Measured properties

When Ni4Mo (polycrystal, fully long-range ordered, cooled at 1 C/min, 298 K) is measured, the resistivity is 48 μΩ cm.

When VN0.93 (300 K) is measured, the resistivity is 66 μΩ cm.

When Mo is measured, the resistivity is 5.4 μΩ cm.

Researchers measured Na (electrical conductivity, high-purity, approximate, 300 K) and found that its resistivity is 4.7 μΩ cm.

Researchers measured U (α, ±10%, along [001], 273 K) and found that its resistivity is 26 μΩ cm.

Researchers measured Gd (hexagonal, 298 K) and found that its resistivity is 134 μΩ cm.

Researchers measured Sn (β, electrical conductivity) and found that its resistivity is 10 μΩ cm.

When Fe (bulk, 293 K) is measured, the resistivity is 9.7 μΩ cm.

Researchers measured Pd (conductivity, phonon-limited (ideal) part, 300 K) and found that its resistivity is 10 μΩ cm.

Researchers measured Fe0.808Ni0.192 (273 K) and found that its resistivity is 30 μΩ cm.

When Pt0.7976Ir0.2024 is measured, the resistivity is 31 μΩ cm.

When CoSi2 is measured, the resistivity is 18 μΩ cm.

When Ag0.597Pd0.403 (nominal composition, converted from wt%) is measured, the resistivity is 23 μΩ cm.

When Pb (fcc, 273 K) is measured, the resistivity is 19 μΩ cm.

Researchers measured U (α, 293.15 K) and found that its resistivity is 31 μΩ cm.

When Ba (Im-3m, bcc, 273 K) is measured, the resistivity is 36 μΩ cm.

Researchers measured Fe0.78B0.12Si0.1 (amorphous) and found that its resistivity is 175 μΩ cm.

Researchers measured Ag (cubic, purest metal, from measured resistivity-temperature coefficient product, 273 K) and found that its resistivity is 1.5 μΩ cm.

Researchers measured Cs (conductivity, solid, 198 K) and found that its resistivity is 12 μΩ cm.

Researchers measured Ag0.297Pd0.703 (30 wt% Ag, 400 K) and found that its resistivity is 42 μΩ cm.

When Ta (body-centered cubic, 1773 K) is measured, the resistivity is 71 μΩ cm.

When Cu0.9047Pd0.0953 (293 K) is measured, the resistivity is 9.6 μΩ cm.

Researchers measured Au0.927Cr0.073 (2.05 wt% Cr resistance alloy, 293 K) and found that its resistivity is 33 μΩ cm.

When Ir (Fm-3m, fcc, ideal resistivity, impurity part subtracted, 273.15 K) is measured, the resistivity is 4.7 μΩ cm.

Researchers measured Cu0.8926Ni0.1074 (273 K) and found that its resistivity is 14 μΩ cm.

Researchers measured Ni0.81Fe0.19 (film, electroplated Permalloy) and found that its resistivity is 20 μΩ cm.

Researchers measured Hf (P63/mmc, hcp, 298 K) and found that its resistivity is 35 μΩ cm.

Researchers measured Au0.057Pd0.943 (100 K) and found that its resistivity is 6.5 μΩ cm.

Researchers measured Pd (temperature-dependent part, residual resistivity subtracted, 80 K) and found that its resistivity is 1.7 μΩ cm.

When Pd (273 K) is measured, the resistivity is 9.7 μΩ cm.

Researchers measured Ti (P63/mmc, polycrystal, hcp (α), 800 K) and found that its resistivity is 131 μΩ cm.

Researchers measured U (273 K) and found that its resistivity is 31 μΩ cm.